Experimental results

Experiment gives HgS (cinnabar, red light, along c) a refractive index of 3.2. Experiments find that CaAl2Si2O8 (at 589 nm, anorthite, triclinic, middle principal value) has a refractive index of 1.6. Experiments find that LiF (at 1500 nm, 296.75 K) has a refractive index of 1.4. Experiments find that P (at 589 nm, tetragonal, along c) has a refractive index of 3.1. Experiment gives In2O3 (film, at 550 nm, dip-coated film) a refractive index of 1.9. Experiments find that Tl3AsS4 (at 1150 nm, light polarisation listed as parallel, [001] acoustic wave) has a refractive index of 2.6. Experiments find that HgS (at 10600 nm, trigonal (32), along c, 293 K) has a refractive index of 2.9. Experiment gives RbTiOPO4 (at 577 nm, middle principal value, 298 K) a refractive index of 1.8. Experiments find that SiO2 (amorphous, at 1470 nm, vitreous silica, type III silica, 744 K) has a refractive index of 1.4. Experiments find that BeSO4(H2O)4 (at 752.5 nm, along c, 298 K) has a refractive index of 1.4. Experiments find that NaBr (n_infinity, electronic long-wavelength limit) has a refractive index of 1.6. Experiments find that Be3Al2Si6O18 (at 589 nm, beryl, approximate value, along c) has a refractive index of 1.6.